ThO2 (typical value, 1473.2 K) | measured | thermal conductivity 2.8 W/(m K)
PbSe (1e+20 carriers per cm³, face-centred cubic, lattice part, n-type, 1% Sb-doped, 298 K) | measured | thermal conductivity 2.6 W/(m K)
Mg2SiO4 (forsterite, 1273 K) | measured | thermal conductivity 3 W/(m K)
Re (293 K) | measured | thermal conductivity 48.2 W/(m K)
CdSb (polycrystal, p-type, 1% Ag doped, 298 K) | measured | thermal conductivity 1.67 W/(m K)
Al (commercial-purity electrical-grade aluminium, 293 K) | measured | thermal conductivity 218 W/(m K)
SiO2 (amorphous, fused quartz, 473 K) | measured | thermal conductivity 1.6 W/(m K)
Pd (373 K) | measured | thermal conductivity 73.46 W/(m K)
Bi (273 K) | measured | thermal conductivity 8.3 W/(m K)
C (graphite, pyrolytic graphite, in the basal plane, 300 K) | measured | thermal conductivity 1950 W/(m K)
Cu (291 K) | measured | thermal conductivity 392 W/(m K)
SrF2 (undoped) | measured | thermal conductivity 8 W/(m K)